Experimental results

SiO2 (P3221, quartz) by measurement -> density 2.6 g/cm³
LuAlO3 (Ce-doped scintillator) by measurement -> density 8.3 g/cm³